Reported measurements

- Cu0.756Au0.244 (50 wt% Cu, 350 K): resistivity (experimental) 11.6 μΩ cm
- YB2 (in the basal plane, 293 K): resistivity (experimental) 39 μΩ cm
- HfC0.91 (298 K): resistivity (experimental) 81 μΩ cm
- Bi (293 K): resistivity (experimental) 129 μΩ cm
- Pt (fcc, 273 K): resistivity (experimental) 9.81 μΩ cm
- Ho (298 K): resistivity (experimental) 81.7 μΩ cm
- TlMo6O17 (along a*, 300 K): resistivity (experimental) 620 μΩ cm
- V6C5 (approximate, just above ordering transition, 1553 K): resistivity (experimental) 153 μΩ cm
- MoSi2 (C11b, 193 K): resistivity (experimental) 18.9 μΩ cm
- Co (polycrystal, 5 um grain size): resistivity (experimental) 7.5 μΩ cm
- Al (fcc, 293 K): resistivity (experimental) 2.7 μΩ cm
- Cu (conductivity, 300 K): resistivity (experimental) 2 μΩ cm
- Cu (273 K): resistivity (experimental) 1.57 μΩ cm
- Au0.5Pt0.5 (quenched single-phase solid solution, approximate maximum): resistivity (experimental) 44 μΩ cm
- W (1200 K): resistivity (experimental) 30.9 μΩ cm
- Os: resistivity (experimental) 8.123 μΩ cm
- Ag (electrolytic silver, 99.98% pure, 291 K): resistivity (experimental) 1.629 μΩ cm
- Ho (polycrystal, 298 K): resistivity (experimental) 81 μΩ cm
- La1.8Sr0.2CuO4 (film, in the basal plane, 100 K): resistivity (experimental) 160 μΩ cm
- U (α, along c, 273 K): resistivity (experimental) 26.2 μΩ cm
- U (273 K): resistivity (experimental) 24.2 μΩ cm
- Rh (fcc, 293 K): resistivity (experimental) 4.51 μΩ cm
- Cs (150 K): resistivity (experimental) 8.34 μΩ cm
- Pt (bulk reference value): resistivity (experimental) 10.8 μΩ cm